- MnO2 (β, pyrolytic, n-type, high vacuum after heat treatment): electron affinity (experimental) 5.3 eV
- PbTe: electron affinity (experimental) 4.6 eV
- ZrO2 (approximate): electron affinity (experimental) 2.2 eV
- Ar (solid): electron affinity (experimental) -0.3 eV
- CuGaSe2: electron affinity (experimental) 4 eV
- SiC (P63mc, 6H, 300 K): electron affinity (experimental) 3.7 eV
- In2O3 (Sn-doped, transparent conductor): electron affinity (experimental) 4.5 eV
- Cs3Sb (p-type photocathode): electron affinity (experimental) 0.45 eV